Measured properties

By experiment, one obtains for Al2O3 (ceramic) a Young's modulus of 435 GPa.